Measured properties

VAl3 (I4/mmm, TiAl3 type (D0_22), face-centred tetragonal cell) | experimental | unit cell a = 5.345 Å, c = 8.322 Å
Na0.99K2.01Sb (hexagonal, Na3Sb-like) | experimental | unit cell a = 5.61 Å, c = 10.932 Å
GaMg (I41/a, GaMg type) | experimental | unit cell a = 10.53 Å, c = 5.53 Å
KZrS2 | experimental | unit cell a = 3.718 Å
OsW2 (P42/mnm, D8b) | experimental | unit cell a = 9.63 Å, c = 4.98 Å
MoP2 (MoP2 type) | experimental | unit cell a = 3.145 Å, b = 11.184 Å, c = 4.984 Å
VO (cF8) | experimental | unit cell a = 4.09 Å
SO3 (γ) | experimental | unit cell a = 5.2 Å, b = 10.8 Å, c = 12.4 Å
BaH2 (orthorhombic) | experimental | unit cell a = 6.792 Å, b = 4.168 Å, c = 7.858 Å
Pr6Ge2.5S14 (hexagonal, Dy6Ge2.5S14 type) | experimental | unit cell a = 10.13 Å, c = 5.82 Å
(LaAlO3)0.3(Sr2AlTaO6)0.7 | experimental | unit cell a = 3.87 Å
AmO2F2 (R-3m, UO2F2 type, rhombohedral) | experimental | unit cell a = 4.136 Å, c = 15.85 Å
La1.9Ca1.1Cu2O6 | experimental | unit cell a = 3.825 Å, c = 19.42 Å
Ag2HgI4 (α, disordered zincblende type) | experimental | unit cell a = 6.396 Å
Th2N2S (P-3m1, hexagonal La2O3 type) | experimental | unit cell a = 3.996 Å
Pr4W3O15 (P42/nmc) | experimental | unit cell a = 9.962 Å, c = 12.584 Å